Experimental results

| composition | unit cell, experimental |
|---|---|
| Cr2B (orthorhombic) | a = 7.41 Å, b = 14.71 Å, c = 4.25 Å |
| Al18B4O33 (A9B2 mullite-type) | a = 7.69 Å, b = 15.01 Å, c = 5.67 Å |
| VOCl (78 K) | a = 3.77 Å, b = 7.9 Å, c = 3.29 Å |
| SrFe12O19 (P63/mmc, magnetoplumbite, along a, 298 K) | a = 5.85 Å |